Gap
- aluminum antimonide (AlSb): 1.6 eV
- cobalt sulfoantimonide (CoSbS): 0.69 eV